Values from experiment

Ni (fcc) by measurement -> melting point 1458 °C